- Ti (enthalpy of vaporization, solid to gaseous atoms): cohesive energy (lab-measured) 113 kcal/mol
- Po (atomisation enthalpy at 300 K, 300 K): cohesive energy (lab-measured) 35 kcal/mol
- PbBr2: cohesive energy (lab-measured) 166 kcal/mol
- Eu (bcc, enthalpy of vaporization of the solid at 298 K, 298 K): cohesive energy (lab-measured) 42 kcal/mol
- Co (enthalpy of atomisation at 298 K, 298.15 K): cohesive energy (lab-measured) 102 kcal/mol
- Np (heat of atomization at 298 K, 298 K): cohesive energy (lab-measured) 105 kcal/mol
- Sr (atomisation enthalpy at 300 K, 300 K): cohesive energy (lab-measured) 39 kcal/mol
- Na (298 K): cohesive energy (lab-measured) 26 kcal/mol
- In (enthalpy of atomisation at 298 K, 298 K): cohesive energy (lab-measured) 58 kcal/mol
- MgO: cohesive energy (lab-measured) 239 kcal/mol
- Ni (enthalpy of sublimation): cohesive energy (lab-measured) 103 kcal/mol
- Li (heat of atomisation): cohesive energy (lab-measured) 38 kcal/mol
- Sn (enthalpy of sublimation): cohesive energy (lab-measured) 78 kcal/mol
- Ir (Fm-3m, fcc, latent heat of sublimation): cohesive energy (lab-measured) 165 kcal/mol
- Hg (solid, heat of sublimation): cohesive energy (lab-measured) 15 kcal/mol
- Cd (sublimation heat at 0 K, 0 K): cohesive energy (lab-measured) 27 kcal/mol
- Na (sublimation energy of the metal): cohesive energy (lab-measured) 24 kcal/mol
- Yb (Fm-3m, fcc, heat of sublimation): cohesive energy (lab-measured) 38 kcal/mol
- InAs (F-43m, zincblende): cohesive energy (lab-measured) 144 kcal/mol
- K2S (Fm-3m, antifluorite): cohesive energy (lab-measured) 212 kcal/mol
- Te (298 K): cohesive energy (lab-measured) 48 kcal/mol
- AlCl3: cohesive energy (lab-measured) 334 kcal/mol
- P (solid P4, enthalpy of atomisation at 298 K, 298 K): cohesive energy (lab-measured) 75 kcal/mol
- B (enthalpy of atomisation at 298 K, 298 K): cohesive energy (lab-measured) 136 kcal/mol